Values from experiment

- NaCl (Fm-3m, NaCl-type): Vickers hardness (measured) 22.3 kgf/mm²
- Ba8Ag5.3Ge40.7 (Pm-3n, clathrate-I): Vickers hardness (measured) 495 kgf/mm²
- W (electron-beam remelted, about 10 ppm O): Vickers hardness (measured) 313 kgf/mm²
- Ni58Al22Co20 (Pm-3m, polycrystal, L12 (γ'), rapidly quenched from melt, as-quenched): Vickers hardness (measured) 320 kgf/mm²
- Al2O3 (ceramic, cutting tool material): Vickers hardness (measured) 1600 kgf/mm²
- HfB2 (hexagonal): Vickers hardness (measured) 2900 kgf/mm²
- Rh0.461Ni0.539 (HV 5, 300 K): Vickers hardness (measured) 220 kgf/mm²
- Rh (99.6% purity, vacuum annealed 1.5 h at 1600 C, 1273 K): Vickers hardness (measured) 52 kgf/mm²
- WC (hexagonal, load 0.2 kgf): Vickers hardness (measured) 2080 kgf/mm²
- CaSO4(H2O)2 (gypsum): Vickers hardness (measured) 50 kgf/mm²
- Pt0.947W0.053 (annealed): Vickers hardness (measured) 135 kgf/mm²
- Pt0.979W0.021 (2 wt% solute, solution-treated and water-quenched): Vickers hardness (measured) 106 kgf/mm²
- Cu (film, electroplated copper test block, 100 gf load): Vickers hardness (measured) 116.4 kgf/mm²
- Sn (electrolytically polished): Vickers hardness (measured) 5 kgf/mm²
- Mg (polycrystal, hot extruded, microhardness): Vickers hardness (measured) 43 kgf/mm²
- TiC (cubic, 298 K): Vickers hardness (measured) 3200 kgf/mm²
- Mg0.9956Th0.0044 (Mg solid solution, 4 mass % Th, solution treated and quenched, 293 K): Vickers hardness (measured) 42.6 kgf/mm²
- Cr7C3 (hexagonal): Vickers hardness (measured) 2100 kgf/mm²
- W2C (close-packed hexagonal): Vickers hardness (measured) 3000 kgf/mm²
- Pt0.697Ir0.303: Vickers hardness (measured) 285 kgf/mm²
- Sb: Vickers hardness (measured) 89 kgf/mm²
- Al0.1CoCrFeNi (polycrystal, fcc, hot isostatically pressed and annealed, before high-pressure torsion): Vickers hardness (measured) 135 kgf/mm²
- Pt (annealed): Vickers hardness (measured) 39 kgf/mm²
- Os (polycrystal, annealed, commercial purity): Vickers hardness (measured) 400 kgf/mm²